Measured properties

formula & method & nanoindentation hardness [GPa] \\
\hline
Mo2N (film, fcc) & experiment & 26 \\
SiO2 (amorphous, film) & experiment & 9.5 \\
Ti2AlN (film, monocrystalline (001) film on MgO(111)) & experiment & 16 \\
Bi3Se2Te (film, 200 nm PLD film grown at 2.0e-1 Torr He, nanocrystalline) & experiment & 3.2 \\
TiN (film, plasma enhanced magnetron sputtered coating) & experiment & 32 \\
NbN (film, mixed fcc and hcp phases, sputtered, 298 K) & experiment & 29 \\
SiO2 (amorphous, fused quartz calibration standard) & experiment & 9.2 \\
CrN (film) & experiment & 18 \\